Reported measurements

compound & method & unit cell \\
\hline
NaY9(SiO4)6O2 (P63/m, apatite, 270 K) & experiment & a = 9.339 Å, c = 6.759 Å \\
Co0.1Ni0.6Fe2.3O4 (Fd-3m, powder, spinel) & experiment & a = 8.355 Å \\
PrNi2B2C (I4/mmm, 298 K) & experiment & a = 3.696 Å \\
ZrBr (rhombohedral) & experiment & a = 3.5 Å \\
Be5Pd (F-43m, C15b, disordered) & experiment & a = 5.982 Å \\
Rh (Fm-3m, fcc) & experiment & a = 3.794 Å \\
TbCo3B2 (P6/mmm, 298 K) & experiment & c = 3.009 Å \\
GdMn2 (Fd-3m, MgCu2 type) & experiment & a = 7.732 Å \\
ZrAl3 (I4/mmm, ZrAl3 type (DO23)) & experiment & a = 4.011 Å, c = 17.32 Å \\
UBe12.9B0.1 (as cast) & experiment & a = 10.246 Å \\
NH4NO3 (IV) & experiment & b = 5.439 Å \\
K3Co(NO2)6 & experiment & a = 10.46 Å \\
AgMgAs (C1) & experiment & a = 6.24 Å \\
Cr (I-43m, film, α-Mn type (A13), electrodeposited, metastable) & experiment & a = 8.718 Å \\
U (tetragonal) & experiment & a = 10.61 Å, c = 5.645 Å \\
Ag0.93Cu1.07S (stromeyerite, orthorhombic) & experiment & a = 4.066 Å, b = 6.628 Å, c = 7.972 Å \\